Laboratory data

Task: give the experimental result for Si (thermally oxidised Si; varies about 0.2 eV with oxidation and orientation, with SiO2, Si's edge is higher).
Answer: size of the valence band offset 4.5 eV

Q: What size of the valence band offset has been measured for Ga2O3 (amorphous In2O3 by ALD, with In2O3)?
A: 0.79 eV.

Task: give the experimental result for In0.52Al0.48As ((100) face, average, InGaAs on InAlAs(100), with In0.53Ga0.47As).
Answer: size of the valence band offset 0.22 eV

Task: give the experimental result for La2O3 (film, with Si).
Answer: size of the valence band offset 3 eV

Q: What size of the valence band offset has been measured for Ge (with GaAs, Ge's edge is higher)?
A: 0.53 eV.

Q: What size of the valence band offset has been measured for Si (with InAs, Si's edge is higher)?
A: 0.15 eV.

Q: What size of the valence band offset has been measured for Si (with SrTiO3, Si's edge is higher)?
A: 2.1 eV.

Q: What size of the valence band offset has been measured for SnO2 (with ZnO)?
A: 0 eV.

Task: give the experimental result for Cu2O (with Bi2O3, Cu2O's edge is higher).
Answer: size of the valence band offset 0.9 eV

Q: What size of the valence band offset has been measured for CuInSe2 (chalcopyrite, with CdS)?
A: 1.06 eV.

Task: give the experimental result for Al0.70Ga0.30As (derived from level crossings under pressure, with GaAs, GaAs's edge is higher, 8 K).
Answer: size of the valence band offset 0.32 eV

Q: What size of the valence band offset has been measured for CuInSe2 (with CuInTe2)?
A: 0.85 eV.

Q: What size of the valence band offset has been measured for GaAs ((001) face, SrTiO3 on GaAs(001), with SrTiO3)?
A: 2.5 eV.

Q: What size of the valence band offset has been measured for Ga0.47In0.53As (with Al0.48In0.52As)?
A: 0.21 eV.

Task: give the experimental result for HfO2 (film, with In0.53Ga0.47As, In0.53Ga0.47As's edge is higher).
Answer: size of the valence band offset 2.86 eV

Q: What size of the valence band offset has been measured for SiO2 (amorphous, film, approximate hole barrier, with Si, Si's edge is higher)?
A: 4.9 eV.

Task: give the experimental result for In0.02Ga0.98As (film, strained GaInAs layer on GaAs, with GaAs, In0.02Ga0.98As's edge is higher).
Answer: size of the valence band offset 0.019 eV

Q: What size of the valence band offset has been measured for Ga2O3 (ALD-deposited SiO2 film, with SiO2, Ga2O3's edge is higher)?
A: 1.23 eV.

Task: give the experimental result for GaAs ((100) face, Ga-rich c(8x2) GaAs substrate, 22 A epitaxial Ge, with Ge).
Answer: size of the valence band offset 0.55 eV

Q: What size of the valence band offset has been measured for Si (with InP, Si's edge is higher)?
A: 0.57 eV.

Task: give the experimental result for InAs (with Si, Si's edge is higher).
Answer: size of the valence band offset 0.15 eV

Q: What size of the valence band offset has been measured for GaN (approximately corrected for piezoelectric fields, with AlN, GaN's edge is higher)?
A: 0.67 eV.

Q: What size of the valence band offset has been measured for InN (film, InN grown on GaN, c-plane sapphire substrate, with GaN, InN's edge is higher)?
A: 0.93 eV.